Measured properties

- LaCo13 (Fm-3c, NaZn13 type): saturation moment per atom (measured) 1.47 μB
- Y3Fe5O12 (Ia-3d, garnet, approximate value): saturation moment per atom (measured) 0.25 μB